B12Sc
Energy gap: 0 eV

caesium triborate (CsB3O5)
Energy gap: 7.42 eV

YB2C2
Energy gap: 0 eV

CeIr3B2
Energy gap: 0 eV

BN (hexagonal)
Energy gap: 5.96 eV

CeCo3B2
Energy gap: 0 eV

Cr3B4
Energy gap: 0 eV

Re7B3
Energy gap: 0 eV

trinickel boride (Ni3B)
Energy gap: 0 eV

Nb5SiB2
Energy gap: 0 eV